Ti0.499Zr0.499Mn0.002 (0.2 at.% Mn in 50-50 Ti-Zr, Curie-Weiss behaviour, for Mn) by measurement -> effective paramagnetic moment 1.1 μB
Fe2P (trigonal, for Fe) by measurement -> effective paramagnetic moment 1.98 μB
TbO2 (for Tb) by measurement -> effective paramagnetic moment 7.9 μB
CrSO4(H2O)6 (high spin, for Cr, 80 K) by measurement -> effective paramagnetic moment 4.8 μB
EuRu4Sb12 (Im-3, filled skutterudite, for Eu) by measurement -> effective paramagnetic moment 8 μB
Nd2NiGe3 (polycrystal, AlB2-derived hexagonal, fit above 50 K, for Nd) by measurement -> effective paramagnetic moment 3.65 μB
(Ti0.995V0.005)2O3 (for V) by measurement -> effective paramagnetic moment 3.3 μB
Pr (apparent moment at ordinary temperatures, for Pr) by measurement -> effective paramagnetic moment 3.56 μB
Cr(NH3)4(H2O)SO4 (for Cr, 295 K) by measurement -> effective paramagnetic moment 4.89 μB
U2Os3Al9 (Y2Co3Ga9 type, for U, along [010]) by measurement -> effective paramagnetic moment 2.96 μB
Si0.9Mn0.1C (polycrystal, 3C, for Mn) by measurement -> effective paramagnetic moment 0.89 μB
K3Cr(NCS)6(H2O)4 (for Cr, 300 K) by measurement -> effective paramagnetic moment 3.8 μB
NdB6 (for Nd) by measurement -> effective paramagnetic moment 3.63 μB
CeCoIn5 (P4/mmm, HoCoGa5 type, Curie-Weiss fit above about 200 K, for Ce) by measurement -> effective paramagnetic moment 2.59 μB
OsF6 (for Os, 300 K) by measurement -> effective paramagnetic moment 1.49 μB
Tm (for Tm, along c) by measurement -> effective paramagnetic moment 7.61 μB
Tm (Curie-Weiss fit above 55 K, for Tm) by measurement -> effective paramagnetic moment 7.61 μB
MnGeO3 (R-3, ilmenite, fit above 300 K, for Mn) by measurement -> effective paramagnetic moment 5.86 μB
UN (for U) by measurement -> effective paramagnetic moment 3 μB
K4Mn(CN)6(H2O)3 (for Mn, 300 K) by measurement -> effective paramagnetic moment 2.18 μB
MoCl3 (room-temperature value, reduced by antiferromagnetic Mo-Mo coupling, for Mo, 298 K) by measurement -> effective paramagnetic moment 0.7 μB
Li2IrO3 (β, for Ir) by measurement -> effective paramagnetic moment 1.6 μB
HoCo1.96B2 (for Ho) by measurement -> effective paramagnetic moment 10.57 μB
Ge0.96Mn0.04Te (for Mn) by measurement -> effective paramagnetic moment 4.9 μB
CeCu2In (Fm-3m, L2_1 (Heusler), for Ce) by measurement -> effective paramagnetic moment 2.52 μB
TbP (for Tb) by measurement -> effective paramagnetic moment 9.2 μB
Eu4Au (amorphous, splat-cooled foil, high-temperature Curie-Weiss fit, for Eu) by measurement -> effective paramagnetic moment 8.4 μB
Yb3S4 (for Yb) by measurement -> effective paramagnetic moment 2.29 μB
NdNi0.67Si1.33 (P6/mmm, AlB2 type, for Nd) by measurement -> effective paramagnetic moment 3.68 μB
NpO2 (Fm-3m, CaF2 type, for Np) by measurement -> effective paramagnetic moment 2.7 μB
Co3O4 (Fd-3m, for Co) by measurement -> effective paramagnetic moment 4.14 μB
YBa2Cu2.7Fe0.3O7 (ceramic, per Fe atom, above Tc, oxygen content 7-delta, for Fe) by measurement -> effective paramagnetic moment 3.6 μB